Experimental results

Experiment gives Na (298.15 K) a heat capacity of 28.23 J/(mol K). Experiment gives SiO2 (amorphous, fused silica, 293 K) a heat capacity of 43.8 J/(mol K). Experiment gives Hg2Cl2 (298 K) a heat capacity of 101.95 J/(mol K). Experiment gives V (298.15 K) a heat capacity of 24.74 J/(mol K). Experiment gives Be (mean over 0-100 C, 273 to 373 K) a heat capacity of 16.9 J/(mol K). Experiments find that Sb2S3 has a heat capacity of 117.87 J/(mol K). Experiment gives U (273 K) a heat capacity of 28.6 J/(mol K). Experiment gives Al (solid) a heat capacity of 24.7 J/(mol K). Experiments find that H2O (ice, 273.15 K) has a heat capacity of 36.73 J/(mol K). Experiment gives Cu (Fm-3m, fcc) a heat capacity of 24.44 J/(mol K). Experiment gives Cr (Im-3m, A2) a heat capacity of 23.22 J/(mol K). Experiment gives NH4Cl (Pm-3m, CsCl type (B2), 298 K) a heat capacity of 84.1 J/(mol K).